Laboratory data

Q: What refractive index has been measured for GaAs (F-43m, zincblende, 298 K)?
A: 3.65.

Q: What refractive index has been measured for CdSe (P63mc, wurtzite)?
A: 2.5.